Reported measurements

SiO2 (α-quartz, in the basal plane, 844 K) was studied experimentally, and its linear thermal expansion coefficient equals 140 10⁻⁶/K.

Pt (mean, from total elongation 0-100 °C, 273 to 373 K) was studied experimentally, and its linear thermal expansion coefficient equals 9 10⁻⁶/K.

Si3N4 (P63, β, along a, 273 to 773 K) was studied experimentally, and its linear thermal expansion coefficient equals 2 10⁻⁶/K.

Al2O3 (sapphire, 298 K) was studied experimentally, and its linear thermal expansion coefficient equals 6 10⁻⁶/K.